Experimental results

## C (Fd-3m, diamond)
Experimental results
bulk modulus: 456 GPa

## Zr3N4 (cubic (c-Zr3N4))
Experimental results
bulk modulus: 219 GPa

## Ge (300 K)
Experimental results
bulk modulus: 77.3 GPa

## RbI (120 K)
Experimental results
bulk modulus: 12.1 GPa

## TiO2 (P42/mnm, rutile, isothermal, pressure derivative assumed 4)
Experimental results
bulk modulus: 187 GPa

## NaClO3 (from single-crystal elastic constants, 298 K)
Experimental results
bulk modulus: 26 GPa

## Si (cubic)
Experimental results
bulk modulus: 98.85 GPa

## W (cubic, from single-crystal elastic constants, 290 K)
Experimental results
bulk modulus: 308.1 GPa

## Fe3Al2Si3O12 (almandine, adiabatic)
Experimental results
bulk modulus: 178 GPa

## Ni3Al
Experimental results
bulk modulus: 170 GPa

## AlSb (cubic)
Experimental results
bulk modulus: 55 GPa

## W (from single-crystal elastic constants)
Experimental results
bulk modulus: 300 GPa